Laboratory data

Measurements on K40Al40Si44O168(H2O)86 (powder, zeolite Q, tetragonal, hydrated, cell dimensions uncertain) yield a unit cell of a = 13.5 Å, c = 35.2 Å. Measurements on KIrBr5NO(H2O) yield a unit cell of a = 23.272 Å, b = 7.261 Å, c = 6.302 Å. Measurements on Hf (α, hP2, 298 K) yield a unit cell of a = 3.195 Å, c = 5.051 Å. Measurements on Au5Zn3 (orthorhombic) yield a unit cell of a = 6.345 Å, b = 8.971 Å, c = 4.486 Å. By experiment, one obtains for Co (hcp) a unit cell of c = 4.1 Å. Measurements on Al2O3 (χ) yield a unit cell of a = 5.56 Å. By experiment, one obtains for W2B (I4/mcm, CuAl2 type) a unit cell of a = 5.564 Å, c = 4.74 Å. Measurements on CeClH0.67 (R-3m, ZrBr type) yield a unit cell of a = 4.036 Å, c = 27.614 Å. Measurements on (ZrO2)0.97(Y2O3)0.03 (P42/nmc, tetragonal, fluorite-type non-primitive cell, 1173 K) yield a unit cell of a = 5.142 Å, c = 5.221 Å. By experiment, one obtains for BaPbO3 (ceramic, perovskite, pseudo-monoclinic cell, pseudo-monoclinic perovskite subcell, a = c, 293 K) a unit cell of a = 4.273 Å, b = 4.249 Å, c = 4.273 Å. By experiment, one obtains for Lu (P63/mmc, hcp, 298 K) a unit cell of a = 3.51 Å, c = 5.55 Å. By experiment, one obtains for Be (hcp) a unit cell of a = 2.29 Å, c = 3.58 Å. Measurements on Pb3Sb2S6 (orthorhombic) yield a unit cell of b = 23.68 Å. Measurements on Ga2.6Cu3.4Lu (1/1 approximant, Tsai-type) yield a unit cell of a = 13.745 Å. Measurements on Zn1.5V1.5O4 (Fd-3m, spinel, prepared at 1000 C, cubic) yield a unit cell of a = 8.409 Å. By experiment, one obtains for Mg12NdY (β', base-centred orthorhombic, precipitate in aged Mg alloy) a unit cell of a = 6.4 Å, b = 22.3 Å, c = 5.2 Å. Measurements on Cu2MnSiS4 (orthorhombic) yield a unit cell of b = 6.438 Å. By experiment, one obtains for TiMn2 (P63/mmc, C14) a unit cell of a = 4.835 Å, c = 7.933 Å. By experiment, one obtains for Eu2GeS4 (Sr2GeS4 type, monoclinic, unique axis c) a unit cell of a = 6.7 Å, b = 8.22 Å, c = 6.67 Å. Measurements on Am (α, hP4, 298 K) yield a unit cell of a = 3.468 Å, c = 11.241 Å. Measurements on KRbO6 (RbO3 type, disordered K/Rb) yield a unit cell of a = 6.37 Å, b = 5.93 Å, c = 8.677 Å. Measurements on Pt3Ga7 (Im-3m, Ir3Sn7 type (D8f)) yield a unit cell of a = 8.799 Å. By experiment, one obtains for DyGdLuTbY (hcp) a unit cell of a = 3.64 Å, c = 5.73 Å. By experiment, one obtains for Co2P4O12(H2O)8 a unit cell of a = 8.768 Å, b = 6.855 Å, c = 7.274 Å.